Measured properties

VOSe2O5 (P4cc, approximate, ferrimagnetic-like transition) | experimental | Curie temperature 8 K